composition	magnetic order (experimental)
YbCuGe	antiferromagnetic
FeGe2 (I4/mcm)	antiferromagnetic
MnI2 (P-3m1, trigonal, helical)	antiferromagnetic
Pr0.55Sr0.45MnO3 (metallic)	ferromagnetic